Laboratory data

composition	superconducting temperature (lab-measured) [K]
Na2CsC60 (fcc, sample No. 2 of same nominal composition)	14
Nb3Al (A15, wire reacted below 1000 C, Al content below stoichiometric)	16
PuCoGa5	18
Mo5.25Ta0.75Te8 (hR15)	1.7
V0.95Au0.05	2.25
YBa2Cu3O7 (approximate maximum value)	93
HgBa2CuO4 (film, Hg-1201, onset, in situ grown c-axis film on SrTiO3)	75
La (α (hcp))	4.9
HfGe2	2.2
In3Sn (β, tetragonal)	7.3
NdMo6S8 (Chevrel)	3.5
Re0.5W0.5 (P42/mnm, D8b)	5.12
Ba2YbCu3O7 (one rounded value for the whole rare-earth series)	90
Tl2Ba2CuO6 (orthorhombic, unspecified oxygen excess delta)	93
Re2Zr	5.9
Pr4Fe2As2Te0.88O4 (I4/mmm, 42214 type, maximum Tc)	25
YBa2(Cu0.975Zn0.025)3O7	62
Mo0.59C0.41 (Fm-3m, polycrystal, alpha-MoC1-x, B1 (NaCl type), onset; contains a little eta-MoC1-x)	12.3
YBa2Cu3O6.3 (orthorhombic, approximate Tc and oxygen content, gettered anneal)	30
ErBa2Cu3O7 (possibly slightly oxygen deficient)	88
SmFeAsO0.9F0.1 (1111-type)	55
Ba2YCu3O6.65 (polycrystal, oxygen content between 6.6 and 6.7, partially ordered oxygen vacancies)	60
Sr2RuO4 (layered perovskite, highest reproducibly obtained, improved samples)	1.35
YBa2Cu3O6.7 (polycrystal, orthorhombic-II, uncertainty 10 K)	60
Tl3Bi5 (half of normal resistance lost)	6.4
Mo3Sb7 (at 0.2 kbar, agrees with ambient-pressure value)	2.15
MgB2 (polycrystal, from 98% crystalline boron)	38.8
Hf5Ta5W5Pt5Re80 (I-43m, α-Mn type)	6.3
V3Ga	14.2
W (mean over fixed-point devices)	0.0156
Nb3Rh0.5Au0.5 (Pm-3n, Cr3Si type)	6.6
YBa2Cu3O6.88 (orthorhombic, onset)	90